compound & method & standard entropy [J/(mol K)] \\
\hline
NH4ClO4 (orthorhombic, 298 K) & experiment & 184.1 \\
NaHS (298.15 K) & experiment & 82.8 \\
BeF2 (298 K) & experiment & 53.38 \\
Cr3Si (298 K) & experiment & 86.3 \\
YbCl2 (orthorhombic, 298 K) & experiment & 122.6 \\
Ag3Sb (298 K) & experiment & 171.5 \\
Mo (298 K) & experiment & 28.7 \\
Pb (298.15 K) & experiment & 64.785 \\